Laboratory data

composition	Curie temperature (experimental) [K]
Mg0.71Fe2.21O4 (spinel, ionic distribution with lower magnetisation)	701